Measured properties

Gd2(SO4)3(H2O)8 (monoclinic, 287.8 K) by measurement -> density 3.01 g/cm³
Be(NO3)2(H2O)4 (298 K) by measurement -> density 1.557 g/cm³
PbZnSiO4 (Pna21, larsenite) by measurement -> density 6.141 g/cm³
BeO (fibre, from specific gravity) by measurement -> density 3 g/cm³
CaTiO3 (Pnma, perovskite, X-ray density) by measurement -> density 4.036 g/cm³
FeTiO3 (ilmenite) by measurement -> density 4.7 g/cm³
MnO (Fm-3m, rock salt, 298 K) by measurement -> density 5.372 g/cm³
Cu2.47Ba6Cd0.52Sn4S16 (calculated from X-ray cell) by measurement -> density 4.352 g/cm³